Experimental results

Nb2O5 (B) was studied experimentally, and its density equals 5.3 g/cm³. As measured, Fe (Im-3m, δ, bcc (A2), 1667 K) is found to have a density of 7.4 g/cm³. Na2SeO4(H2O)10 was studied experimentally, and its density equals 1.6 g/cm³. As measured, BaO2(H2O2) (monoclinic) is found to have a density of 4.2 g/cm³.